Laboratory data

[measured] ErP: Curie-Weiss temperature = 2 K
[measured] Nb50Ni45Fe5 (amorphous, fit with temperature-independent term, small cluster contribution present): Curie-Weiss temperature = -134 K
[measured] Cr0.675S (approximate, fit above 300 K): Curie-Weiss temperature = -500 K
[measured] Fe0.34W0.66O1.98F1.02 (powder, annealed 45 h at 600 C, disordered): Curie-Weiss temperature = -150 K